As measured, InP (approximate value) is found to have an electron affinity of 4.4 eV.
As measured, C (Fd-3m, (100) face, diamond) is found to have an electron affinity of 0.8 eV.
As measured, Si is found to have an electron affinity of 4.2 eV.
InSb (F-43m, zincblende, 300 K) was studied experimentally, and its electron affinity equals 4.7 eV.
SiC (P63mc, 6H) was studied experimentally, and its electron affinity equals 3.8 eV.
C ((100) face, diamond, oxygen-terminated) was studied experimentally, and its electron affinity equals 1.5 eV.
SrTiO3 was studied experimentally, and its electron affinity equals 3.6 eV.
As measured, SiC (3C) is found to have an electron affinity of 4.3 eV.
As measured, Si (Fd-3m, diamond, 300 K) is found to have an electron affinity of 4.1 eV.
C ((100) face, diamond, approximate value) was studied experimentally, and its electron affinity equals 0.8 eV.
La2O3 was studied experimentally, and its electron affinity equals 1.9 eV.
GaN (P63mc, wurtzite) was studied experimentally, and its electron affinity equals 3.4 eV.
As measured, Ne (solid, band gap minus photoemission threshold) is found to have an electron affinity of -1.3 eV.
SiO2 (amorphous, film, thermally grown oxide on Si) was studied experimentally, and its electron affinity equals 0.9 eV.
ZnO was studied experimentally, and its electron affinity equals 4.2 eV.
As measured, SiC (P63mc, 6H) is found to have an electron affinity of 3.5 eV.
SiC (P63mc, 6H) was studied experimentally, and its electron affinity equals 3.9 eV.
GaN was studied experimentally, and its electron affinity equals 4 eV.
SnO2 (from conduction band minimum versus vacuum) was studied experimentally, and its electron affinity equals 4.2 eV.
As measured, ZnTe is found to have an electron affinity of 3.5 eV.